Values from experiment

Researchers measured Re (at 589 nm) and found that its extinction coefficient is 3.44.
Researchers measured NbSi2 (P6222, at 1549.8 nm, C40, in the basal plane) and found that its extinction coefficient is 2.877.
Researchers measured Au (film, at 10000 nm, evaporated, annealed at 400 C, 293 K) and found that its extinction coefficient is 67.5.
Researchers measured Fe2Al5 (at 500 nm) and found that its extinction coefficient is 2.61.
When Mo (at 2480 nm) is measured, the extinction coefficient is 13.55.
When Sb2S3 (at 589 nm, stibnite, orange light, near D line, along b) is measured, the extinction coefficient is 0.723.
Researchers measured Mg2Si (at 25.1 nm, near absorption edge, low-absorption side) and found that its extinction coefficient is 0.0074.
When C (P63/mmc, at 1550 nm, graphite, in the basal plane) is measured, the extinction coefficient is 2.511.
When Cu (at 436 nm) is measured, the extinction coefficient is 2.33.
Researchers measured ZrO2 (film, at 250 nm) and found that its extinction coefficient is 0.01.
When Au (at 700 nm, fcc) is measured, the extinction coefficient is 3.842.
When C (at 1000 nm, graphite, in the basal plane, 298 K) is measured, the extinction coefficient is 1.9659.